Task: give the experimental result for LuRuB2 (orthorhombic LuRuB2 type).
Answer: unit cell a = 5.809 Å, b = 5.229 Å, c = 6.284 Å

Q: What unit cell has been measured for Pb0.333V2O5 (β)?
A: a = 15.463 Å, b = 3.648 Å, c = 10.116 Å.

Task: give the experimental result for ScCuSe2.
Answer: unit cell a = 3.889 Å, c = 6.265 Å

Q: What unit cell has been measured for ZnCaOS (hexagonal)?
A: a = 3.755 Å.

Task: give the experimental result for Ag3Ga (P63/mmc, β, A3, phase stable above about 440 C).
Answer: unit cell a = 2.93 Å, c = 4.75 Å

Task: give the experimental result for Na2ZrSi2O7 (parakeldyshite).
Answer: unit cell a = 9.31 Å, b = 5.42 Å, c = 6.66 Å

Q: What unit cell has been measured for Na0.69Ca0.29K0.02Al1.29Si2.71O8 (oligoclase, natural, C-1 cell)?
A: a = 8.169 Å, b = 12.851 Å, c = 7.124 Å.

Q: What unit cell has been measured for BaTiO3 (Pm-3m, cubic perovskite, phase stable above 393 K)?
A: a = 4.012 Å.

Q: What unit cell has been measured for Fe0.9Al1.1GeO5 (powder, kyanite, 298 K)?
A: a = 7.35 Å, b = 8.17 Å, c = 5.79 Å.

Q: What unit cell has been measured for Ba2In1.3Co0.7O5 (Pm-3m, powder, cubic perovskite)?
A: a = 4.175 Å.

Task: give the experimental result for Ni2P (as-cast multiphase sample, about 0.2 at.% Sn).
Answer: unit cell c = 3.389 Å

Q: What unit cell has been measured for Li3As (P63/mmc, D0_18)?
A: c = 7.88 Å.

Q: What unit cell has been measured for Te (A8, hexagonal, 298 K)?
A: a = 4.457 Å, c = 5.927 Å.

Task: give the experimental result for Ga3Pu2 (hexagonal).
Answer: unit cell a = 4.378 Å, c = 3.792 Å

Q: What unit cell has been measured for CuCl (hexagonal, high-temperature phase)?
A: a = 3.91 Å, c = 6.42 Å.

Q: What unit cell has been measured for CsAl(NH2)4 (P4/n)?
A: a = 7.563 Å, c = 5.354 Å.

Q: What unit cell has been measured for YTaO4 (M'-fergusonite, P2/a)?
A: a = 5.292 Å, b = 5.451 Å, c = 5.11 Å.

Q: What unit cell has been measured for CrO(OH) (R3m, powder, α, rhombohedral, deuterated sample (CrOOD))?
A: a = 2.985 Å, c = 13.48 Å.

Q: What unit cell has been measured for Co0.230Cr0.224Cu0.104Fe0.242Ni0.199 (polycrystal, fcc, dendrite phase in two-phase clad layer, local EDS composition)?
A: a = 3.59 Å.

Task: give the experimental result for CsCdTbTe3 (orthorhombic).
Answer: unit cell a = 4.496 Å, b = 16.779 Å, c = 11.78 Å

Q: What unit cell has been measured for CoHO2 (R-3m, powder, NaHF2 type)?
A: a = 2.855 Å, c = 13.158 Å.

Task: give the experimental result for HfC (Fm-3m, NaCl type, 1163 K).
Answer: unit cell a = 4.643 Å

Task: give the experimental result for LaHg6 (orthorhombic).
Answer: unit cell a = 9.763 Å, b = 28.86 Å, c = 5.004 Å

Q: What unit cell has been measured for In2S3 (low-temperature f.c.c., γ'-Al2O3 type)?
A: a = 5.37 Å.